Experimental results

In the laboratory, (Lu0.8Ce0.2)2Fe17 (P63/mmc, Th2Ni17 type) shows a unit cell of a = 8.417 Å, c = 8.27 Å.

According to lab measurements, Bi2Sr2CuO6 (O6+delta) has a unit cell of a = 5.361 Å, b = 5.37 Å, c = 24.369 Å.

According to lab measurements, CeCu2Si2 (I4/mmm, polycrystal, ThCr2Si2 type, annealed sample, <200 ppm Fe) has a unit cell of a = 4.102 Å, c = 9.925 Å.

In the laboratory, WS2 (P63/mmc, hexagonal P63/mmc) shows a unit cell of a = 3.164 Å, c = 12.35 Å.

In the laboratory, Zn(OH)Cl (α, α-Cu(OH)Cl type) shows a unit cell of a = 5.864 Å, b = 6.57 Å, c = 6.005 Å.

In the laboratory, PrIr2Ge2 (P4/nmm, CaBe2Ge2 type) shows a unit cell of a = 4.235 Å, c = 10.057 Å.

In the laboratory, CsSbSe2 shows a unit cell of a = 7.422 Å, b = 10.161 Å, c = 15.47 Å.

In the laboratory, CaSi2 (CaSi2 type) shows a unit cell of a = 3.89 Å, c = 30.5 Å.

In the laboratory, HgSb4S8 (livingstonite) shows a unit cell of a = 30.567 Å, b = 4.015 Å, c = 21.465 Å.

In the laboratory, MnS (Fm-3m, α, NaCl type, 498 K) shows a unit cell of a = 5.245 Å.

According to lab measurements, HoAl3 (HoAl3 type) has a unit cell of a = 6.052 Å, c = 35.93 Å.

In the laboratory, V2Ga5 (P4/mbm, tetragonal) shows a unit cell of a = 8.936 Å, c = 2.683 Å.

According to lab measurements, RbIO4 has a unit cell of a = 5.886 Å, c = 12.964 Å.

In the laboratory, PbBi2S4 (galenobismutite) shows a unit cell of a = 11.84 Å, b = 14.553 Å, c = 4.081 Å.

According to lab measurements, Ba2CaCu2O6 (I4/mmm) has a unit cell of a = 3.85 Å, c = 22 Å.

In the laboratory, Li1.259Mn0.593Ni0.074Co0.074O2 (R-3m, powder, layered alpha-NaFeO2 type, average hexagonal cell, Li2MnO3-type ordering present) shows a unit cell of a = 2.849 Å, c = 14.239 Å.

According to lab measurements, NdNi2B2C (I4/mmm, 298 K) has a unit cell of a = 3.678 Å.

In the laboratory, Pb10Si3Cr3O24F2 (P63/m, powder, apatite) shows a unit cell of c = 7.45 Å.

According to lab measurements, Li2Mn4O9 (Fd-3m, powder, spinel type) has a unit cell of a = 8.174 Å.

In the laboratory, KHS3O10 (orthorhombic) shows a unit cell of a = 10.572 Å, b = 8.078 Å, c = 8.976 Å.

According to lab measurements, K6Sn2Se6 (monoclinic, 203 K) has a unit cell of a = 9.056 Å, b = 12.774 Å, c = 8.887 Å.

According to lab measurements, KAl2(AlSi3O10)(OH)2 (muscovite) has a unit cell of a = 5.212 Å, b = 9.042 Å, c = 20.084 Å.

According to lab measurements, LiTiSe2 (along c) has a unit cell of c = 6.48 Å.

In the laboratory, K2UF6 (Fm-3m, α, CaF2 type (C1)) shows a unit cell of a = 5.94 Å.

According to lab measurements, Sn38Sb8I8 (Pm-3n, type I clathrate) has a unit cell of a = 12.045 Å.

According to lab measurements, Yb2C3 has a unit cell of a = 8.083 Å.

In the laboratory, Ba5Si8O21 (monoclinic) shows a unit cell of b = 4.695 Å.

According to lab measurements, KNaSiF6 (powder, heklaite) has a unit cell of a = 9.338 Å, b = 5.501 Å, c = 9.791 Å.

According to lab measurements, LaPb3 (Pm-3m, L1_2) has a unit cell of a = 4.89 Å.

According to lab measurements, PbTe (doped with 0.87 at.% Bi) has a unit cell of a = 6.458 Å.

In the laboratory, SeO2 (downeyite) shows a unit cell of a = 8.36 Å, c = 5.07 Å.

According to lab measurements, FeBi4S7 (monoclinic) has a unit cell of a = 12.72 Å, b = 3.96 Å, c = 11.8 Å.